formula	bond length (lab-measured) [Å]
Fe3(PO4)2(H2O)4 (ludlamite, water H2O(6), second H, for O-H, 4.2 K)	0.99
PbS (for Pb-S)	2.9
SiO2 (P42/mnm, stishovite, mean over the octahedron, for Si-O)	1.775
CuF2 (four shorter bonds, for Cu-F)	1.93
Na3HfF7 (I4/mmm, α-Na3UF7 type, for Na-F)	2.28
KNbO3 (perovskite, for K-Nb)	3.48
(NH4)2CuCl4 (distorted K2NiF4 type, short bonds of 4+2 coordination, for Cu-Cl)	2.31
FeNiN (P4/mmm, for Fe-N)	2
Na2MnF5 (bridging F, long bond, first Mn site, for Mn-F)	2.103
BaGe3O6(OH)2 (C2/c, shortest, to OH, for Ba-O)	2.74
BiOCl (bismoclite, four equal Bi-O distances, for Bi-O)	2.32
Ca3SiO5 (R3m, R, average, stabilised with Sr, for Si-O)	1.607
CoSi2 (film, co-deposited on SiGe, annealed at 600 C, for Co-Si, 298 K)	2.32
ZrF4(H2O) (I-42d, shortest of three Zr-F distances, for Zr-F)	2.058
Mg(HSO4)2(H2SO4)2 (mean S-OH (protonated O) in H2SO4 groups, for S-O)	1.523
Cs2PbNb6Cl18 (mean, apical (outer) Cl ligand, for Nb-Cl)	2.597
LiNbO3 (longer of two Li-O distances, for Li-O, 298 K)	2.238
(VOSO4)2H2SO4 (P42/mnm, short vanadyl bond, for V-O)	1.57
GaP (for Ga-P)	2.359
BaSe (for Ba-Se)	3.302
LaRe2Si2 (Imma, for Re-Si)	2.51
RhBi2 (P21/c, α, arsenopyrite type, short metal-metal bond, for Rh-Rh, 298 K)	3.23
ReCl4 (ZrCl4 type, shortest of the inequivalent bonds, for Re-Cl)	2.26
La0.95Ba0.05MnO3 (Pnma, orthorhombic perovskite, Pnma, short Mn-O(II) bond of distorted octahedron, for Mn-O, 4.2 K)	1.92